As measured, MgCr2O4 is found to have a melting point of 2330 °C.
As measured, Mg3Sb2 (hexagonal D5_2 type) is found to have a melting point of 1245 °C.
Zn (P63/mmc, hcp) was studied experimentally, and its melting point equals 420 °C.
Cd2GeO4 was studied experimentally, and its melting point equals 1240 °C.
NpCl3 was studied experimentally, and its melting point equals 802 °C.
BaO was studied experimentally, and its melting point equals 2012 °C.
As measured, FeSO4(H2O)7 (monoclinic) is found to have a melting point of 64 °C.
TiC was studied experimentally, and its melting point equals 3147 °C.